By experiment, one obtains for Y (973 K) a resistivity of 169.5 μΩ cm.